Zr0.84Mg0.16O1.84 (for O, 1323 to 1573 K) | measured | activation energy of diffusion 62.8 kJ/mol
Nb3Sn (Nb-Sn interdiffusion, from two temperatures, numerical inverse analysis of profiles, for Sn, 1373 to 1473 K) | measured | activation energy of diffusion 232.04 kJ/mol
Pr7O12 (for O, 1003 to 1073 K) | measured | activation energy of diffusion 76.242 kJ/mol
Cd (for Cd, along c, 380 to 490 K) | measured | activation energy of diffusion 76 kJ/mol
Cu0.747Zn0.253 (chemical interdiffusion, for Zn, 1043 to 1193 K) | measured | activation energy of diffusion 136 kJ/mol
Fe (representative literature value, for Fe) | measured | activation energy of diffusion 239 kJ/mol
Mo (Im-3m, bcc, for Mo) | measured | activation energy of diffusion 437.5 kJ/mol
Fe (for Ni) | measured | activation energy of diffusion 280 kJ/mol
YBa2Cu3O6.25 (ceramic, chemical diffusion during oxygen uptake, starting composition O6.25, porous sample, assuming diffusion-limited uptake, for O) | measured | activation energy of diffusion 111 kJ/mol
Ti0.926Co0.074 (for Ti) | measured | activation energy of diffusion 162.9 kJ/mol
Fe10.4Co89.6 (polycrystal, fcc, ferromagnetic, for Co, 1073 to 1283 K) | measured | activation energy of diffusion 251.2 kJ/mol
YbPO4 (I41/amd, zircon structure, 3He, synthetic, preferentially parallel to c, for He, along c) | measured | activation energy of diffusion 110 kJ/mol
Zn (for Ag, along c, 544 to 686 K) | measured | activation energy of diffusion 109 kJ/mol
Fe (Im-3m, α (bcc), for Co, 973 to 1063 K) | measured | activation energy of diffusion 226 kJ/mol
Ag (for Te, 650 to 1169 K) | measured | activation energy of diffusion 155 kJ/mol
KCl (for Hg, 722 to 832 K) | measured | activation energy of diffusion 54.8 kJ/mol
Co0.92Ni0.08 (for Co) | measured | activation energy of diffusion 340 kJ/mol
RbCl (for Rb, 840 to 970 K) | measured | activation energy of diffusion 193 kJ/mol
Cu0.907Ni0.093 (polycrystal, for Zn, 1068 to 1313 K) | measured | activation energy of diffusion 200.1 kJ/mol
Al (chemical diffusion, up to solubility limit, for Li, 690 to 870 K) | measured | activation energy of diffusion 139.4 kJ/mol
Fe (Fm-3m, fcc, self-diffusion, for Fe) | measured | activation energy of diffusion 284 kJ/mol
Cu0.795Sn0.205 (polycrystal, δ, for Sn, 713 to 848 K) | measured | activation energy of diffusion 208.1 kJ/mol
Ti (β, high-temperature term of two-exponential fit, for Sn, 1230 to 1870 K) | measured | activation energy of diffusion 291 kJ/mol
Zr (P63/mmc, α (hcp), for C) | measured | activation energy of diffusion 151.6 kJ/mol
Co (for Co) | measured | activation energy of diffusion 292 kJ/mol
UO2 (for N, 1273 to 1873 K) | measured | activation energy of diffusion 139.84 kJ/mol
Fe (Im-3m, α, interstitial diffusion, for H) | measured | activation energy of diffusion 10 kJ/mol
Ta (above 273 K, for H) | measured | activation energy of diffusion 13.5 kJ/mol
Fe (Fm-3m, austenite (gamma, fcc), for Fe, 1183 to 1673 K) | measured | activation energy of diffusion 291.3 kJ/mol
C (pyrocarbon, columnar pyrocarbon, for C, along a, 2667 to 3175 K) | measured | activation energy of diffusion 657 kJ/mol
Cd (for Hg, in the basal plane, 423 to 573 K) | measured | activation energy of diffusion 78.6 kJ/mol
Cu (for Ir, 1183 to 1303 K) | measured | activation energy of diffusion 276.4 kJ/mol